Reported measurements

Ta (polycrystal, technically pure, vacuum-arc melted, 870 K) by measurement -> Young's modulus 164 GPa
Y2BaCuO5 (along c) by measurement -> Young's modulus 213.2 GPa